Laboratory data

Experiment gives CaF2 a melting point of 1684 K.
Experiment gives Na3Hg2 (incongruent) a melting point of 391.7 K.
Experiment gives Ir a melting point of 2722 K.
Experiment gives FeBr2 (crystal II) a melting point of 964 K.
Experiments find that HgSe (F-43m, sphalerite) has a melting point of 1070 K.
Experiment gives Ac a melting point of 1322 K.
Experiment gives CaZrO3 a melting point of 2605 K.
Experiments find that Pd (temperature on IPTS-68 scale) has a melting point of 1828.5 K.
Experiments find that La2Se3 has a melting point of 1900 K.
Experiment gives CuGe2P3 a melting point of 1113 K.
Experiments find that Ti5Si4 (Zr5Si4 type) has a melting point of 2193 K.
Experiment gives HfO2 a melting point of 3111 K.